Reported measurements

Researchers measured (ZrO2)0.91(Y2O3)0.09 (about 9 mol% Y2O3) and found that its melting point is 2780 °C.
Researchers measured K3Sb2Cl13 (incongruent) and found that its melting point is 415 °C.
Researchers measured MnTiO3 (R-3, pyrophanite) and found that its melting point is 1360 °C.
When LiBr (cubic, approximate) is measured, the melting point is 551 °C.
When SrCl2 (cubic) is measured, the melting point is 873 °C.
Researchers measured Ba2TiGe2O8 and found that its melting point is 1260 °C.
When Ca3B2O6 is measured, the melting point is 1490 °C.
When MoO3 (approximate, DTA endotherm at 10 C/min in argon) is measured, the melting point is 795 °C.